[measured] Na0.8Ca0.2Al1.2Si2.8O8 (at 589 nm, oligoclase (plagioclase, triclinic), middle principal value): refractive index = 1.542